Experimental results

- NiAs2 (pararammelsbergite, orthorhombic): unit cell (experimental) a = 5.75 Å, b = 5.82 Å, c = 11.428 Å
- NH4BPO4F (cubic): unit cell (experimental) a = 7.591 Å
- C (R-3m, graphite, rhombohedral): unit cell (experimental) a = 2.46 Å, c = 10.06 Å
- NbSe2 (4Hd, sample labelled 950 °C, probably preparation temperature): unit cell (experimental) a = 3.48 Å, c = 25.45 Å
- K4CdCl6 (hexagonal): unit cell (experimental) c = 14.93 Å
- Fe (Fm-3m, γ, fcc (A1), phase stable 909 to 1403 C): unit cell (experimental) a = 3.64 Å
- Ce(OH)3 (hexagonal): unit cell (experimental) a = 6.5 Å, c = 3.82 Å
- SiO2 (α-quartz, regression of lattice parameter data, value at 0 C, 273 K): unit cell (experimental) a = 4.912 Å, c = 5.404 Å
- TlYbS2 (R-3m, alpha-NaFeO2 type): unit cell (experimental) a = 4.01 Å, c = 22.53 Å
- IrSn1.5Te1.5 (cubic): unit cell (experimental) a = 9.35 Å
- Os (P63/mmc, hcp, along a): unit cell (experimental) a = 2.733 Å
- Mn (γ, fcc): unit cell (experimental) a = 3.87 Å
- BaAl2Si6O16(H2O)5 (Ba analog of brewsterite, natural, Italy, slightly impure): unit cell (experimental) a = 6.79 Å, b = 17.581 Å, c = 7.735 Å
- Li1.33Mn1.67O4 (Fd-3m, spinel): unit cell (experimental) a = 8.19 Å
- Cu3SbS4 (I-42m, famatinite, 300 K): unit cell (experimental) a = 5.385 Å, c = 10.754 Å
- NdCu4Al (P6/mmm, CaCu5 type): unit cell (experimental) a = 5.15 Å, c = 4.181 Å